Values from experiment

Experiment gives GaAs ((-1-1-1) face, n-type, approximate, epitaxial contact deposited at about 600 C, with Sc0.3Er0.7As) a Schottky barrier for electrons of 0.63 eV.
Experiments find that GaAs (film, 1e+16 carriers per cm³, MOCVD-grown GaAs, metal deposited in UHV, with Yb) has a Schottky barrier for electrons of 0.67 eV.
Experiments find that Ga2O3 ((-201) face, β, with TiN) has a Schottky barrier for electrons of 0.98 eV.
Experiment gives Si (n-type, with Ag, 300 K) a Schottky barrier for electrons of 0.69 eV.
Experiment gives Si (n-type, highest reported value, with Ru, 300 K) a Schottky barrier for electrons of 0.76 eV.
Experiment gives ZnO (ZnO on n+-Si, diode ideality factor 2.84, with Pd) a Schottky barrier for electrons of 0.66 eV.
Experiment gives InP ((110) face, n-type, chemically etched surface, with Ni, 300 K) a Schottky barrier for electrons of 0.5 eV.
Experiments find that SiO2 (amorphous, film, photoelectric threshold, metal into oxide, with Al, 300 K) has a Schottky barrier for electrons of 3.2 eV.
Experiment gives Si (n-type Si, polycrystalline metal, (111) and (100) faces; UHV samples give higher barrier, with Cu) a Schottky barrier for electrons of 0.61 eV.
Experiment gives GaN ((0001) face, laterally homogeneous, image-force corrected, with Pd) a Schottky barrier for electrons of 1.1 eV.
Experiments find that GaAs ((110) face, after annealing, UHV-cleaved or air-cleaved surface, with Au) has a Schottky barrier for electrons of 0.72 eV.
Experiment gives GaAs ((100) face, n-type, 3 A Te interlayer, with Al) a Schottky barrier for electrons of 0.53 eV.
Experiment gives ZnS (n-type, highest reported value, with Bi, 300 K) a Schottky barrier for electrons of 1.1 eV.
Experiment gives Ge (n-type, with Al) a Schottky barrier for electrons of 0.34 eV.
Experiments find that GaP (chemically prepared surface, with Mg, 298 K) has a Schottky barrier for electrons of 1 eV.
Experiment gives BaHf0.5Ti0.5O3 (Pm-3m, film, cubic perovskite, with TiN) a Schottky barrier for electrons of 0.7 eV.
Experiment gives Ge (n-type; average where reported values spread, with Ni, 300 K) a Schottky barrier for electrons of 0.49 eV.
Experiments find that Si ((111) face, n-type Si, polycrystalline metal, UHV cleaved, influenced by cleavage steps, with Al, 80 K) has a Schottky barrier for electrons of 0.69 eV.
Experiments find that GaAs (n-type, after 800 C 10 s anneal, with WN) has a Schottky barrier for electrons of 0.95 eV.
Experiments find that GaAs ((100) face, 1e+18 carriers per cm³, electroless Au on Ru-activated surface, intermediate Ru submonolayer, ideality 1.28, with Au) has a Schottky barrier for electrons of 1.1 eV.
Experiment gives GaAs ((100) face, n-type, thick LaB6 film after annealing, approximate, with LaB6) a Schottky barrier for electrons of 0.9 eV.
Experiment gives Si (n-type, with Ti, 300 K) a Schottky barrier for electrons of 0.6 eV.
Experiment gives Si ((100) face, n-type, epitaxial, 7-fold {111}A interface, with NiSi2) a Schottky barrier for electrons of 0.65 eV.
Experiments find that InP ((110) face, n-type, chemically etched surface, with Ag, 300 K) has a Schottky barrier for electrons of 0.48 eV.
Experiments find that PbO (film, passive or anodic film on its parent metal, in electrolyte, with Pb) has a Schottky barrier for electrons of 1 eV.
Experiments find that InP (n-type, highest reported value, with Ag, 300 K) has a Schottky barrier for electrons of 0.54 eV.
Experiment gives InP (n-type, in situ electrochemical metal deposition, with Pt) a Schottky barrier for electrons of 0.89 eV.
Experiment gives Si (n-type, with Pt) a Schottky barrier for electrons of 0.81 eV.
Experiment gives ZnO ((0001) face, Zn-polar, ideality factor 1.3, with Pd) a Schottky barrier for electrons of 0.53 eV.
Experiments find that Si ((111) face, isopropyl-terminated n-Si, with Hg) has a Schottky barrier for electrons of 0.93 eV.
Experiments find that CuInSe2 (effective, ideality factor 1.3, with Au) has a Schottky barrier for electrons of 0.54 eV.
Experiment gives Si (n-type, chemically prepared surface, with Mo, 300 K) a Schottky barrier for electrons of 0.57 eV.